Laboratory data

Q: What formation enthalpy has been measured for NaNH2 (298 K)?
A: -28.4 kcal/mol.

Task: give the experimental result for AgCl.
Answer: formation enthalpy -30.6 kcal/mol